| formula | band gap [eV], experimental |
|---|---|
| AgInS2 (orthorhombic, direct, unpolarised light, photoconductivity, 300 K) | 2.1 |
| AlN (P63mc, wurtzite, direct, 5 K) | 6.3 |